Reported measurements

composition	static permittivity (lab-measured)
TlCl (at 5 K or lower, 5 K)	37.6
Ca(Li0.2857Nb0.5715W0.1428)O3 (ceramic, microwave frequency)	30